Laboratory data

## Al2O3 (corundum)
Measured results
microindentation hardness: 2150 kgf/mm²

## Pd0.689Co0.311 (film, electrodeposited from pyrophosphate bath)
Measured results
microindentation hardness: 315 kgf/mm²

## UO2 (Fm-3m, fluorite)
Measured results
microindentation hardness: 600 kgf/mm²

## Nd2S3
Measured results
microindentation hardness: 330 kgf/mm²

## TaN0.58 (50 g load)
Measured results
microindentation hardness: 1220 kgf/mm²

## TaN (load 90 g)
Measured results
microindentation hardness: 2416 kgf/mm²

## Cd
Measured results
microindentation hardness: 20 kgf/mm²

## CaAl4
Measured results
microindentation hardness: 200 kgf/mm²

## VC0.87 (Fm-3m, B1)
Measured results
microindentation hardness: 2900 kgf/mm²

## MoSi2
Measured results
microindentation hardness: 1200 kgf/mm²